Experimental results

formula, source, density [g/cm³]
"Ca2Fe2Si5O14(OH) (P-1, babingtonite)", lab-measured, 3.4
Ba(OH)2 (specific gravity), lab-measured, 4.5
Cu2SnS3 (tetragonal), lab-measured, 4.8
Pu2O3, lab-measured, 10
Tm (298 K), lab-measured, 9.3
"CeSI (Pbca, α, 273 K)", lab-measured, 5.3
"Cu3TbTe3 (P-3, trigonal)", lab-measured, 7.3
"Mn5(OH)2(SiO4)2 (alleghanyite, 298 K)", lab-measured, 4
HBO2 (I), lab-measured, 2.5
H6TeO6 (cubic), lab-measured, 3.2
"Li10SnP2S12 (tetragonal, calculated from X-ray cell, 100 K)", lab-measured, 2.2
"ZnSe (F-43m, stilleite, calculated from X-ray cell)", lab-measured, 5.3
FePO4(H2O)2 (phosphosiderite), lab-measured, 2.7
Ca2P2O7(H2O)2, lab-measured, 2.5
HIO3 (293 K), lab-measured, 4.6
"YbCl3 (monoclinic, 298 K)", lab-measured, 3.9
K4Ce(SO4)4(H2O)2 (298 K), lab-measured, 2.7
"Ba0.9La0.13TiO3.095 (powder, perovskite, La-doped, cation-deficient)", lab-measured, 6
Sn (printed as specific gravity), lab-measured, 7.3
"K2Cr4O13 (Pc, X-ray density)", lab-measured, 2.7
"Pb7Ca2Al12Si36O99(H2O)32 (Amm2, maricopaite)", lab-measured, 2.9
"CaB6O10(H2O)5 (P21/c, gowerite)", lab-measured, 2
"AsS (P21/c, realgar)", lab-measured, 3.6
Zn4Sb3 (β), lab-measured, 6.1
"Mg2Al4Si5O18 (cordierite, theoretical (fully dense))", lab-measured, 2.5
"K2ZrF6 (monoclinic, 293 K)", lab-measured, 3.5
"Ca3Al2Si3O12 (grossular, garnet, 99 mol% grossular, 298 K)", lab-measured, 3.6
Co(OH)3, lab-measured, 4.5
SrO2(H2O)8 (tetragonal), lab-measured, 1.9
I, lab-measured, 4.9
Mg3Al4N6 (hexagonal), lab-measured, 3.1
Lu2SiO5 (0.22% Ce-doped), lab-measured, 7.4